Measurements on Sr2ScO3CoAs (polycrystal, for Co) yield an effective paramagnetic moment of 1.34 μB. By experiment, one obtains for V4O7 (above the metal-insulator transition, for V) an effective paramagnetic moment of 2.14 μB. By experiment, one obtains for CoI2 (fit above 195 K, for Co) an effective paramagnetic moment of 5.04 μB. By experiment, one obtains for Pr2O3 (hexagonal, for Pr) an effective paramagnetic moment of 3.55 μB. Measurements on MnF2 (fit above 90 K, for Mn) yield an effective paramagnetic moment of 5.7 μB. Measurements on NpRh3 (Pm-3m, AuCu3 type, Curie-Weiss fit above 125 K, for Np, 125 to 300 K) yield an effective paramagnetic moment of 3.63 μB. By experiment, one obtains for Y(Co0.84Al0.16)2 (for Co) an effective paramagnetic moment of 2.14 μB. By experiment, one obtains for YbPtSb (F-43m, half-Heusler MgAgAs type, Curie-Weiss fit above 20 K, for Yb) an effective paramagnetic moment of 4.46 μB.